Experimental results

Experiments find that ErCo2Ge2 (I4/mmm) has a Curie-Weiss temperature of 8.7 K. Experiment gives HgCr2Se4 (Fd-3m, spinel) a Curie-Weiss temperature of 200 K. Experiment gives YbAu3 (Pmmn, polycrystal, TiCu3 type, Curie-Weiss fit 200-300 K) a Curie-Weiss temperature of 33.5 K. Experiment gives EuO (Fm-3m, NaCl type) a Curie-Weiss temperature of 74.2 K. Experiments find that MnF2 (fit above 90 K) has a Curie-Weiss temperature of -92 K. Experiment gives CoO (fcc cation lattice) a Curie-Weiss temperature of -330 K. Experiment gives CrSb (P63/mmc, NiAs type) a Curie-Weiss temperature of -625 K. Experiment gives TbAl2 (Fd-3m, C15) a Curie-Weiss temperature of 108 K. Experiment gives GdAg a Curie-Weiss temperature of -57 K. Experiment gives Pb0.989Gd0.011Te a Curie-Weiss temperature of -0.4 K. Experiments find that CeNi5 has a Curie-Weiss temperature of -90 K. Experiment gives UFe4P12 (Im-3, filled skutterudite, Curie-Weiss fit above 400 K) a Curie-Weiss temperature of -98 K.